Experimental results

formula, source, formation enthalpy [kJ/mol]
Tb2O3 (298 K), measured, -1865.2
WSe2 (298 K), measured, -185.3
"ZnSO4 (Pnma, orthorhombic, 298 K)", measured, -978.2
"HgO (powder, yellow, 298 K)", measured, -90.18
"KF (Fm-3m, B1, 298 K)", measured, -562.4
Sm2S3 (298.15 K), measured, -1058
Li3Bi, measured, -230
Co3N (298 K), measured, 8.5